compound	static permittivity (lab-measured)
BaTiO3 (ceramic, poled ceramic, depends on exact composition)	1700
Ca5Nb2TiO12 (Pnma, ceramic, orthorhombic complex perovskite, microwave frequency (about 4 GHz))	48
(Mg0.95Co0.05)2TiO4 (Fd-3m, ceramic, spinel, at microwave frequency)	15.7
Pb0.988(Ti0.48Zr0.52)0.976Nb0.024O3 (ceramic, poled, along poling axis, constant stress (free))	1700
GaAs (F-43m, sphalerite, at 1 MHz)	13.18
InAs (F-43m)	14.9
AlN (ceramic, at 1 MHz, sintered with Y2O3-CaO additive)	8.9
Ba4(Nd0.92Bi0.08)9.3333Ti18O54 (ceramic, at 4 GHz)	92.3
Al2O3 (R-3c, ceramic, α, 99.5% purity commercial ceramic, at 1 MHz, 298 K)	9.8
Ta2O5 (film, crystalline film in metal-insulator-metal capacitor)	50
Al2O3 (ceramic, corundum, substrate ceramic)	9.8
CdTe (cubic, constant stress, 77 K)	9.65
CaZr0.6Ti0.4O3 (ceramic, at microwave frequency)	78
LiGaO2 (constant stress (free), along b, 298 K)	6
NbO2 (low-temperature phase (distorted rutile), along c, 298 K)	17.5
Ba0.5Sr0.5TiO3 (film, at 100 kHz, film deposited at 50% OMR (oxygen mixing ratio), 298 K)	375